Laboratory data

compound & method & diffusion coefficient [cm²/s] \\
\hline
PbI2 (for Pb, 420 K) & experiment & 1.35e-15 \\
C0.46Si1.97Fe97.57 (fcc, ternary interdiffusion, main coefficient, Fe as solvent, solvent-fixed frame, for C, 1323 K) & experiment & 4.8e-07 \\
AgI (interdiffusion, about 5 mol% concentration difference, for Li, 578 K) & experiment & 1.5e-05 \\
Be (for H, 473 K) & experiment & 5e-08 \\
Cu (for Cu, 1123 K) & experiment & 1.53e-10 \\
W (self-diffusion, for W, 1705 K) & experiment & 3.17e-18 \\
CuI (γ, interdiffusion, about 5 mol% concentration difference, for Ag, 527 K) & experiment & 7e-09 \\
LaFeO3 (tracer diffusion, for O, 1273 K) & experiment & 5.28e-12 \\
Ti (Im-3m, β (bcc), for Nb, 1273 K) & experiment & 1.3e-09 \\
Si (for Li, 298 K) & experiment & 2e-14 \\
Fe0.62Mn0.38 (γ, intrinsic (partial) diffusion coefficient, for Mn, 1363 K) & experiment & 1.55e-11 \\
Fe (for Ni, 1673 K) & experiment & 4.8e-10 \\
Ni0.968Fe2.032O4 (spinel, self-diffusion, in air, for Fe, 1593 K) & experiment & 3.7e-11 \\
La2Ni0.8Co0.2O4 (K2NiF4 type, tracer D*, oxygen-excess (4+delta), for O, 973 K) & experiment & 4e-08 \\
Si (interdiffusion, 1e17 Au per cm3, for Au, 1000 K) & experiment & 2e-13 \\
La0.6Sr0.4Co0.6Ni0.4O3 (perovskite, tracer, oxygen-nonstoichiometric O3-x, for O, 1173 K) & experiment & 3e-07 \\